Laboratory data

As measured, Fe3O4 (magnetite, tetrahedral A site, in fresh-water corrosion layer, for Fe, 295 K) is found to have a hyperfine field of 49 T.

As measured, CuFe2O4 (powder, tetragonal spinel, B site, for Fe, 298 K) is found to have a hyperfine field of 51 T.

BaCo2Si2O7 (Co site 3, ordered state, for Co) was studied experimentally, and its hyperfine field equals 10 T.

As measured, Fe3O4 (magnetite, octahedral site, average valence 2.5, for Fe, 298 K) is found to have a hyperfine field of 46 T.

As measured, Fe2O3 (β, one of two Fe sites, for Fe, 4.2 K) is found to have a hyperfine field of 52 T.

Fe2.625Cr0.375Al0.5Si0.5 (Fe with 8 Fe nearest neighbours (B site), for Fe, 298 K) was studied experimentally, and its hyperfine field equals 27 T.

FeS (troilite, octahedral Fe2+, for Fe, 298 K) was studied experimentally, and its hyperfine field equals 31 T.

As measured, Gd2Co7B3 (Co 6i2 site, second of two signals, for Co, 4.2 K) is found to have a hyperfine field of 0.91 T.

As measured, FeI2 (well below Néel temperature, for Fe) is found to have a hyperfine field of 7.4 T.

As measured, ZrFe2 (smaller-field sextet of two, differing in angle between field gradient and magnetisation, before milling, for Fe) is found to have a hyperfine field of 18 T.

As measured, Fe (bcc, nanocrystalline bcc grains in annealed amorphous Fe-M-B-Cu ribbons, for Fe, 298 K) is found to have a hyperfine field of 33 T.

NiFe2O4 (Fd-3m, ceramic, spinel, octahedral [B] site, bulk value, fully inverse, for Fe, 3 K) was studied experimentally, and its hyperfine field equals 56 T.